Values from experiment

composition	elastic constant C12 (measured) [GPa]
Fe2SiO4 (400 K)	93
BaF2 (293 K)	41
Cd (300 K)	40
KBr	5.4
FeS2 (Pa-3, pyrite, 298 K)	31
FeO (Fm-3m, rock salt, nonstoichiometric Fe(1-x)O, 298 K)	121
Na (115 K)	6.7
NaBr (Fm-3m, NaCl structure, adiabatic, 4.2 K)	9.9